## ZnP2 (monoclinic, E parallel a, series A, from n = 2 and 3, along a, 4.2 K)
Experimental results
exciton binding energy: 35 meV

## CdS (298 K)
Experimental results
exciton binding energy: 29 meV

## CuInSe2 (from n=1 and n=2 exciton lines, Se-annealed, 4.2 K)
Experimental results
exciton binding energy: 5.1 meV

## AlN (P63mc, wurtzite)
Experimental results
exciton binding energy: 58 meV

## AlN (P63mc, film, wurtzite, c-plane film on Si, from fit of ordinary dielectric function, 295 K)
Experimental results
exciton binding energy: 59 meV

## CdSe (free exciton)
Experimental results
exciton binding energy: 15 meV

## ZnO (P63mc, wurtzite, A exciton)
Experimental results
exciton binding energy: 60 meV

## CsSnI3 (Pnma, orthorhombic perovskite)
Experimental results
exciton binding energy: 18 meV

## GaSe (free exciton)
Experimental results
exciton binding energy: 20 meV

## ZnSe (direct exciton)
Experimental results
exciton binding energy: 18.7 meV

## CdS (free exciton)
Experimental results
exciton binding energy: 30 meV

## Ge (Fd-3m, diamond, lower of two listed values)
Experimental results
exciton binding energy: 3.1 meV

## GaSb (free exciton)
Experimental results
exciton binding energy: 2.8 meV

## GaP
Experimental results
exciton binding energy: 21.5 meV

## C (Fd-3m, diamond, free exciton, low excitation level)
Experimental results
exciton binding energy: 80.5 meV

## ZnS (P63mc, wurtzite)
Experimental results
exciton binding energy: 36 meV

## ZnO (P63mc, wurtzite, approximate, undoped)
Experimental results
exciton binding energy: 60 meV

## SiC (P63mc, 4H, from fit of indirect absorption edge, 75 K)
Experimental results
exciton binding energy: 30 meV

## ZnSe (bulk)
Experimental results
exciton binding energy: 20 meV

## Ga0.47In0.53As (film, undoped, low temperature)
Experimental results
exciton binding energy: 2.1 meV

## ZnS (P63mc, wurtzite)
Experimental results
exciton binding energy: 39 meV

## PbI2
Experimental results
exciton binding energy: 63 meV

## CsSnI3 (B-γ (black orthorhombic), approximate, 298 K)
Experimental results
exciton binding energy: 18 meV

## CdSe (bulk)
Experimental results
exciton binding energy: 16 meV